Laboratory data

In the laboratory, Na3HP2O7 (298 K) shows a formation enthalpy of -711.4 kcal/mol.